- S (cycloheptasulfur (S7), 193 K): unit cell (measured) a = 21.77 Å, b = 20.97 Å, c = 6.09 Å
- La3S4: unit cell (measured) a = 8.73 Å